Laboratory data

- CaSO3 (298 K): heat capacity (measured) 91.7 J/(mol K)
- Ge (mean over the range, 273 to 373 K): heat capacity (measured) 22.5 J/(mol K)
- Re (P63/mmc, hcp, 298 K): heat capacity (measured) 25.4 J/(mol K)
- Ir (fcc, 273 K): heat capacity (measured) 24.7 J/(mol K)